By experiment, one obtains for Si (Ia-3, Si-III (bc8), pressure derivative fixed at 5) a bulk modulus of 117 GPa.
Measurements on SiC (polycrystal) yield a bulk modulus of 214 GPa.
Measurements on ZnFe2O4 (Fd-3m, spinel, isothermal, second-order Birch-Murnaghan fit, 298 K) yield a bulk modulus of 180 GPa.
Measurements on AlSb yield a bulk modulus of 56 GPa.
Measurements on RbClO4 yield a bulk modulus of 17.1 GPa.
Measurements on GeO2 (P42/mnm, tetragonal) yield a bulk modulus of 259 GPa.
By experiment, one obtains for Fe (approximate) a bulk modulus of 162.79 GPa.
By experiment, one obtains for Ru (P63/mmc, hcp) a bulk modulus of 321 GPa.
Measurements on KBr (isothermal, 295 K) yield a bulk modulus of 14.64 GPa.
Measurements on GeO2 (quartz structure, isothermal, no pressure derivative given) yield a bulk modulus of 34.3 GPa.
By experiment, one obtains for Mg2SiO4 (Imma, wadsleyite (β)) a bulk modulus of 160 GPa.
Measurements on NaAlSi3O8 (Na-feldspar) yield a bulk modulus of 55 GPa.
By experiment, one obtains for AgSbTe2 a bulk modulus of 45 GPa.
Measurements on B (298 K) yield a bulk modulus of 196 GPa.
By experiment, one obtains for BaO (Fm-3m, rock salt, adiabatic, Hill average of single-crystal constants, 280 K) a bulk modulus of 72 GPa.
By experiment, one obtains for C (amorphous, film, ta-C, 88% sp3, hydrogen-free) a bulk modulus of 334 GPa.
By experiment, one obtains for Cu (Fm-3m, fcc) a bulk modulus of 133 GPa.
By experiment, one obtains for Ti (P6/mmm, ω) a bulk modulus of 138 GPa.
By experiment, one obtains for Ta (Rydberg-Vinet fit, updated ruby pressure scale, 300 K) a bulk modulus of 196.1 GPa.
Measurements on Ta (bcc) yield a bulk modulus of 210 GPa.
By experiment, one obtains for BaTiO3 a bulk modulus of 162 GPa.
By experiment, one obtains for Th (from single-crystal elastic constants, 340 K) a bulk modulus of 57.7 GPa.
By experiment, one obtains for Mg0.89Si0.89Al0.22O3 (perovskite, K' fixed at 4, fitted to 29-69 GPa data, 298 K) a bulk modulus of 276 GPa.
By experiment, one obtains for MnO (polycrystal, cubic, isotropic average from single-crystal data, 293 K) a bulk modulus of 154 GPa.